Measured properties

NiS (millerite, average for natural mineral samples) by measurement -> density 5.4 g/cm³